Values from experiment

Experiment gives Mo2Zr (Fd-3m, MgCu2 type, as-cast alloy) a unit cell of a = 7.59 Å. Experiments find that PuB66 (cubic) has a unit cell of a = 23.43 Å. Experiments find that Fe0.56Sn0.44 (P63/mmc, γ, NiAs type (B8), approximate composition) has a unit cell of a = 4.23 Å, c = 5.21 Å. Experiments find that Th2Se5 (orthorhombic (pseudotetragonal)) has a unit cell of a = 7.94 Å, c = 10.728 Å. Experiments find that Ca10O(PO4)6 (H5_7 type) has a unit cell of a = 9.44 Å, c = 6.92 Å. Experiments find that Tl0.82V5S4.36Se3.64 has a unit cell of a = 17.841 Å, b = 3.383 Å, c = 8.741 Å. Experiments find that TiS3 (monoclinic) has a unit cell of b = 3.4 Å. Experiment gives PbNb2O6 (tetragonal non-polar, above the Curie temperature) a unit cell of a = 12.46 Å, c = 3.907 Å. Experiments find that Tl2Ba2CuO6 (powder, Tl-2201, orthorhombic) has a unit cell of a = 5.473 Å, b = 5.483 Å, c = 23.28 Å. Experiments find that Ir3Zr (Pm-3m, L1_2) has a unit cell of a = 3.94 Å. Experiments find that Ni48Mn39In9Si4 (polycrystal, 10M monoclinic martensite, ribbon annealed at 1173 K, 298 K) has a unit cell of a = 4.41 Å, b = 5.899 Å, c = 21.257 Å. Experiments find that PbF2 (orthorhombic, C23 type) has a unit cell of a = 3.89 Å, b = 6.43 Å, c = 7.63 Å. Experiment gives Ce0.91Sm0.09O1.955 (Fm-3m, powder, fluorite) a unit cell of a = 5.419 Å. Experiment gives Cs3Bi2Br9 a unit cell of a = 7.972 Å, c = 9.867 Å. Experiments find that MgCa4Al4(PO4)6(OH)4(H2O)12 (montgomeryite, monoclinic) has a unit cell of b = 24.083 Å. Experiments find that CuDyPbS3 (orthorhombic) has a unit cell of a = 10.3 Å, b = 3.94 Å, c = 12.9 Å. Experiment gives Ti2S3 (R-3m) a unit cell of a = 3.44 Å, c = 17.1 Å. Experiment gives Pd2B (anti-CaCl2 type) a unit cell of a = 4.692 Å, b = 5.127 Å, c = 3.11 Å. Experiments find that Ru (P63/mmc, hcp) has a unit cell of a = 2.686 Å, c = 4.27 Å. Experiment gives FeB (FeB type (B27)) a unit cell of a = 4.05 Å, b = 5.5 Å, c = 2.95 Å. Experiments find that Al71.5Co25.5Ni3 (pentagonal quasicrystal, period along fivefold axis, annealed at 1160 C) has a unit cell of c = 8.2 Å. Experiment gives In (I4/mmm, A6 (tetragonal), face-centred tetragonal cell, Z = 4) a unit cell of a = 4.58 Å, c = 4.93 Å. Experiments find that CaAl2Si3O10(H2O)3 (scolecite) has a unit cell of a = 18.5 Å, b = 18.99 Å, c = 6.55 Å. Experiments find that LaI3 (orthorhombic) has a unit cell of a = 4.396 Å, b = 13.97 Å, c = 10.1 Å. Experiment gives TaSe2 (1T) a unit cell of a = 3.477 Å, c = 6.272 Å. Experiments find that CsCe(SO4)2(H2O)4 has a unit cell of a = 6.722 Å, b = 19.071 Å, c = 8.876 Å. Experiment gives Bi2Sr2Ca2Cu3O10 a unit cell of a = 5.411 Å, b = 5.409 Å, c = 37.082 Å. Experiments find that LuGaZnO4 (R-3m, (1,1)-type) has a unit cell of c = 25.25 Å. Experiments find that PbS has a unit cell of a = 5.935 Å. Experiment gives BaMnO2.875 (P63/mmc, 8H) a unit cell of a = 5.674 Å, c = 18.755 Å. Experiment gives Zr3Zn2 a unit cell of a = 7.633 Å, c = 6.965 Å. Experiment gives K0.4MoS2 a unit cell of a = 3.204 Å.